When SiC (ceramic, α, pressureless sintered, 0.4 wt% B and 0.5 wt% C additives, about 2% porosity, 1773 K) is measured, the thermal conductivity is 26.3 W/(m K).
When Sb (200 K) is measured, the thermal conductivity is 32 W/(m K).
Researchers measured Al2SiO5 (kyanite, along c, 366 K) and found that its thermal conductivity is 14.9 W/(m K).
When Bi (polycrystal, 80 K) is measured, the thermal conductivity is 20.3 W/(m K).
When ThO2 (typical value, 273.2 K) is measured, the thermal conductivity is 14 W/(m K).
When Ge2Sb2Te5 (amorphous, film) is measured, the thermal conductivity is 0.2 W/(m K).
Researchers measured BeO (ceramic, 373 K) and found that its thermal conductivity is 157 W/(m K).
Researchers measured C (Fd-3m, film, diamond, polycrystalline, microwave plasma CVD, 100 um thick) and found that its thermal conductivity is 1500 W/(m K).